The energy gap is 0 eV for Cu4Al3 and 0.88 eV for Cu3AsSe4 (I-42m).